Laboratory data

| formula | bulk modulus [GPa], measured |
|---|---|
| LiYF4 (I41/a) | 81 |
| SnO2 (P42/mnm, rutile, adiabatic, Hill average from single-crystal constants, 298 K) | 212.31 |
| Ar (solid, 77 K) | 1.41 |
| CaF2 (Pnma, α-PbCl2 type, high-pressure phase, zero-pressure value from equation of state, bulk material) | 74 |